Measured properties

| formula | density [g/cm³], experimental |
|---|---|
| EuGa2As2 (monoclinic, calculated from X-ray cell, 100 K) | 6.192 |
| Ca0.68Na3.32Al3.51Si8.49O24(CO3)0.17Cl0.83 (scapolite) | 2.54 |
| BaCrO4 (powder, pigment, specific gravity) | 4.49 |
| CuGaSiTe4 (tetragonal, calculated from X-ray cell) | 5.25 |
| CaAl2Si2O7(OH)2(H2O) (Cmcm, lawsonite) | 3.088 |
| MgAl2O4 | 3.578 |
| GeS (amorphous, red-brown form, specific gravity) | 3.31 |
| BaAl | 3.924 |
| CuFe2S3 (Pnma, cubanite, 298 K) | 4.026 |
| Al(OH)3 (P21/c, gibbsite, from unit cell) | 2.421 |
| PtS2 (P-3m1) | 7.83 |
| Nd (hexagonal, 293 K) | 7 |
| Cs3Bi2Cl9 (298 K) | 3.848 |
| Gd2Si2O7 (powder, type B (triclinic), 293 K) | 5.82 |
| Dy (P63/mmc, hcp) | 8.562 |
| KV(SO4)2(H2O)12 (alum, cubic, 293 K) | 1.783 |
| Mn3P | 6.7 |
| FeSbTe (P21/c, arsenopyrite type, 298 K) | 7.97 |
| (Al2O3)1.74(GeO2) (ceramic, germanium mullite) | 3.67 |
| K2Cu(SO4)2(H2O)6 (P21/c, cyanochroite, calculated from unit cell) | 2.223 |
| Y (P63/mmc, hcp, 293 K) | 4.47 |
| Cu2GeS3 (cubic, high-temperature modification) | 4.45 |
| Cu2C2 | 4.62 |
| Ca2NaMn2(VO4)3 (Ia-3d, palenzonaite, garnet type, X-ray density) | 3.78 |